Values from experiment

By experiment, one obtains for SiC (P63mc, 6H, maximum, above 2500 C, for Mn) a solid solubility of 3e+17 per cm³.